Experimental results

[measured] YBa2Cu3O7 (film, 100 nm film on SrTiO3): unit cell = c = 11.687 Å